| formula | pressure derivative of the bulk modulus, experimental |
|---|---|
| Cu (isothermal) | 5.52 |
| Al | 4.3 |
| H2O (Pn-3m, ice VII, Birch-Murnaghan fit, extrapolated to zero pressure, 300 K) | 4.15 |
| PbO (massicot, isothermal) | 17.8 |